Lu2Fe14B (300 K) | experimental | saturation magnetisation 1.17 T
BaCo0.75Zn0.75Fe16.5O27 (W-type hexaferrite, 298 K) | experimental | saturation magnetisation 0.452 T
Y2.3Eu0.66Tb0.04Fe3.85Ga1.15O12 (Ia-3d, film, garnet, 298 K) | experimental | saturation magnetisation 0.0179 T
Gd3Fe5O12 (garnet, 298 K) | experimental | saturation magnetisation 0.013 T
Fe0.764Al0.236 (nominal 13% Al by weight) | experimental | saturation magnetisation 1.2 T
Lu3Fe5O12 (Ia-3d, garnet, 298 K) | experimental | saturation magnetisation 0.176 T
Bi0.95Gd0.05FeO3 (film, pseudo-cubic perovskite, polycrystalline film on Pt-buffered glass) | experimental | saturation magnetisation 0.0146 T
NdFe11TiN (I4/mmm, ThMn12 type, 298 K) | experimental | saturation magnetisation 1.45 T